UPdIn has no forbidden gap: it is a metal.

UNi2Ga is a metallic conductor, and has no forbidden gap.